formula & method & unit cell \\
\hline
Ba(Ba0.5U0.5)O3 (Fm-3m, (NH4)3FeF6 type) & experiment & a = 8.89 Å \\
Ba3La2(BO3)4 & experiment & a = 7.73 Å, b = 17.04 Å, c = 9.06 Å \\
Ca3N2 (Ia-3, β, cubic) & experiment & a = 11.42 Å \\
CuGd3SiS7 (hexagonal) & experiment & a = 9.93 Å \\
NiSe (hexagonal) & experiment & a = 3.67 Å, c = 5.34 Å \\
CaAl2Si2O7(OH)2(H2O) (lawsonite, Ccmm setting) & experiment & a = 8.79 Å, b = 5.85 Å, c = 13.14 Å \\
Pd2B (anti-CaCl2 type) & experiment & a = 4.69 Å, b = 5.13 Å, c = 3.11 Å \\
BaCO3 (Fm-3m, cubic, high-temperature phase, stable above about 978 C) & experiment & a = 6.96 Å \\
Fe90N10 (α') & experiment & a = 2.83 Å, c = 3.12 Å \\
TiBe1.94O0.06 & experiment & a = 6.45 Å \\
CsBa2I5 & experiment & a = 10.54 Å, b = 9.26 Å, c = 14.64 Å \\
NpSi2 (I41/amd, α-ThSi2 type) & experiment & a = 3.97 Å, c = 13.7 Å \\
PbThF6 (P-3c1, LaF3 type) & experiment & a = 7.28 Å, c = 7.4 Å \\
Pb(ClO3)2(H2O) & experiment & a = 8.81 Å, b = 7.74 Å, c = 9.13 Å \\
Ta2O5 (ceramic, L-Ta2O5, orthorhombic, furnace sintered) & experiment & a = 6.2 Å, b = 40.29 Å, c = 3.89 Å \\
Na2BP2O7(OH) (orthorhombic) & experiment & a = 6.82 Å, b = 20.79 Å, c = 13.14 Å \\
Te (A8 selenium type) & experiment & a = 4.46 Å \\
CaI2 (P-3m1, CdI2 type) & experiment & a = 4.5 Å \\
EuS (Fm-3m, NaCl type, 298 K) & experiment & a = 5.97 Å \\
MgFe2O4 (spinel, ambient conditions) & experiment & a = 8.39 Å \\
CaPtAs (I41md) & experiment & a = 4.18 Å, c = 43.71 Å \\
FePS (arsenopyrite type, 298 K) & experiment & c = 5.66 Å \\
CsHgCl3 (perovskite) & experiment & a = 5.44 Å \\
TaC (fcc, 298 K) & experiment & a = 4.46 Å \\